Reported measurements

Task: give the experimental result for Zn2Pb(AsO4)2(H2O)2 (at 589 nm, middle principal value).
Answer: refractive index 1.8

Task: give the experimental result for GaAs (F-43m, zincblende, at band-gap photon energy, 298 K).
Answer: refractive index 3.655

Task: give the experimental result for Ge (at 10000 nm).
Answer: refractive index 4

Task: give the experimental result for BiVO4 (Pbcn, at 589 nm, pucherite, greatest principal value).
Answer: refractive index 2.51